## Li2CO3 (C2/c, zabuyelite)
Measured results
density: 2.1 g/cm³

## Pb2(UO2)(AsO4)2 (P-1, hallimondite)
Measured results
density: 6.4 g/cm³

## NaAlSi2O6 (jadeite, specific gravity, approximate)
Measured results
density: 3.34 g/cm³

## Ga2S3 (cubic, 298 K)
Measured results
density: 3.65 g/cm³

## Pr
Measured results
density: 6.774 g/cm³

## S (β, yellow, monoclinic, 293 K)
Measured results
density: 1.96 g/cm³

## Bi4Te2S (R-3m, joséite-B, measured on natural mineral)
Measured results
density: 8.3 g/cm³

## SrCaB14O20(OH)6(H2O)5 (P21/c, strontioginorite, measured specific gravity)
Measured results
density: 2.25 g/cm³

## CeAl3(AsO4)2(OH)6 (R-3m, arsenoflorencite-(Ce), natural sample, some La and Nd on Ce site)
Measured results
density: 4.096 g/cm³

## Li2Si2O5
Measured results
density: 2.454 g/cm³

## Co(NH4)2(SO4)2(H2O)6 (298 K)
Measured results
density: 1.902 g/cm³

## Ba5In2Sb6 (orthorhombic, calculated from lattice parameters)
Measured results
density: 5.59 g/cm³